When K (extrapolated to 0 K, 0 K) is measured, the elastic constant C11 is 4.17 GPa. Researchers measured KCl (Fm-3m, NaCl type, 298 K) and found that its elastic constant C11 is 40.9 GPa. Researchers measured Mg and found that its elastic constant C11 is 60 GPa. Researchers measured KBr (873 K) and found that its elastic constant C11 is 19.3 GPa. Researchers measured LiNbO3 (R3c) and found that its elastic constant C11 is 203 GPa. When Mg is measured, the elastic constant C11 is 57 GPa. Researchers measured Ni2MnGa (Fm-3m, L2_1) and found that its elastic constant C11 is 152 GPa. Researchers measured RbH2AsO4 and found that its elastic constant C11 is 51 GPa. Researchers measured RbI (180 K) and found that its elastic constant C11 is 28.5 GPa. Researchers measured LiNbO3 (trigonal, adiabatic, 298 K) and found that its elastic constant C11 is 200 GPa. Researchers measured Ba2NaNb5O15 (orthorhombic, constant electric field) and found that its elastic constant C11 is 239 GPa. Researchers measured Pb0.05Sn0.95Te (Fm-3m, NaCl structure, 298 K) and found that its elastic constant C11 is 110 GPa. Researchers measured RbI and found that its elastic constant C11 is 25.85 GPa. When NaBrO3 is measured, the elastic constant C11 is 54.78 GPa. Researchers measured Mg and found that its elastic constant C11 is 58.6 GPa. Researchers measured Ir (Fm-3m, fcc, 298 K) and found that its elastic constant C11 is 580 GPa. When W (Im-3m, bcc) is measured, the elastic constant C11 is 517 GPa. Researchers measured ZnO (hexagonal) and found that its elastic constant C11 is 194 GPa. Researchers measured MgAl2O4 (Fd-3m, spinel, adiabatic, synthetic crystal, 298 K) and found that its elastic constant C11 is 282.9 GPa. Researchers measured Al2O3 (sapphire, 293 K) and found that its elastic constant C11 is 495 GPa. Researchers measured TaC and found that its elastic constant C11 is 550 GPa. Researchers measured CuCl (300 K) and found that its elastic constant C11 is 47 GPa. Researchers measured C (Fd-3m, diamond) and found that its elastic constant C11 is 1078 GPa. When RbCl (Fm-3m, NaCl type, 4.2 K) is measured, the elastic constant C11 is 42.97 GPa.